Laboratory data

composition & method & refractive index \\
\hline
LiAl(OH)PO4 (at 589 nm, montebrasite, greatest principal value) & experiment & 1.636 \\
SrAl4O7 (at 589 nm, least principal value) & experiment & 1.614 \\
Ca2B6O11(H2O)5 (at 687 nm, colemanite, middle principal value) & experiment & 1.5881 \\
KAl3Si3O10(OH)2 (at 589 nm, muscovite, Fe-free, least principal value) & experiment & 1.552 \\